Experiment gives Si3N4 (ceramic, α) a Poisson's ratio of 0.22.
Experiment gives SiC (F-43m, ceramic, β) a Poisson's ratio of 0.21.